- Al2BeO4 (chrysoberyl, 298 K): elastic constant C44 (measured) 144.4 GPa